[experimental] Cu0.507Pb8.73Sb8.15I1.6S20.0: monoclinic angle β = 99.918 °
[experimental] CuFe2F8(H2O)2: monoclinic angle β = 90.52 °
[experimental] Pb3Cu(CrO4)(SiO3)(OH)4(H2O)2 (macquartite): monoclinic angle β = 91.8 °
[experimental] ZnTl2(PO3)4: monoclinic angle β = 102.66 °